Reported measurements

Experiments find that NaCl (Debye fit to heat capacity data, calorimetric) has a Debye temperature of 280 K.
Experiments find that Pb (at T about half the Debye temperature, calorimetric) has a Debye temperature of 86 K.
Experiments find that K (calorimetric) has a Debye temperature of 89 K.
Experiment gives NaBr (Fm-3m) a Debye temperature of 225 K.
Experiment gives InN (P63mc, wurtzite, calorimetric) a Debye temperature of 660 K.
Experiments find that Fe2O3 (low-temperature limit, near 0 K, calorimetric) has a Debye temperature of 660 K.
Experiments find that Ag (low-temperature limit, calorimetric, 1 to 5 K) has a Debye temperature of 225 K.
Experiments find that Ag (from low-temperature heat capacity, calorimetric) has a Debye temperature of 220 K.
Experiment gives VSi2 (calorimetric) a Debye temperature of 660 K.
Experiment gives Zn (hexagonal) a Debye temperature of 310 K.
Experiment gives W (calorimetric, 0 to 15 K) a Debye temperature of 378 K.
Experiments find that Rb (Im-3m, bcc) has a Debye temperature of 55 K.
Experiment gives Er (P63/mmc, hcp) a Debye temperature of 180 K.
Experiment gives C (Fd-3m, diamond, fit to specific heat near half the Debye temperature, calorimetric) a Debye temperature of 1840 K.
Experiment gives Zr (hexagonal) a Debye temperature of 290 K.
Experiment gives SiC (4H, 300 K) a Debye temperature of 1300 K.